Laboratory data

composition	piezoelectric coefficient e24 (measured) [C/m²]
LiGaO2 (mm2)	-0.29
KNbO3	11.7
KNbO3 (orthorhombic perovskite, polar axis c, 295 K)	11.7